Experimental results

When SiC (ceramic, α, 298 to 1273 K) is measured, the linear thermal expansion coefficient is 4.4 10⁻⁶/K.
When Ni (274 to 373 K) is measured, the linear thermal expansion coefficient is 15 10⁻⁶/K.
Researchers measured TeO2 (tetragonal, along c) and found that its linear thermal expansion coefficient is 4.9 10⁻⁶/K.
Researchers measured SiO2 (amorphous, fused silica, approximate value) and found that its linear thermal expansion coefficient is 0.5 10⁻⁶/K.
Researchers measured Al2O3 (R-3c, α, along c, 293 to 1073 K) and found that its linear thermal expansion coefficient is 8.56 10⁻⁶/K.
Researchers measured TiO2 (P42/mnm, rutile, along a, 299 to 943 K) and found that its linear thermal expansion coefficient is 8.1 10⁻⁶/K.
Researchers measured Al2O3 (R-3c, corundum, along 60 deg to c, 293 to 323 K) and found that its linear thermal expansion coefficient is 5.8 10⁻⁶/K.
When Al2SiO5 (P-1, kyanite, 298 to 573 K) is measured, the linear thermal expansion coefficient is 8.8 10⁻⁶/K.